Reported measurements

Experiment gives ZnSb (for Sb, 673 to 756 K) a diffusion prefactor D0 of 30 cm²/s.